Reported measurements

| composition | melting point [°C], measured |
|---|---|
| TaN (hcp) | 3095 |
| XeF2(SbF5)6 | 34 |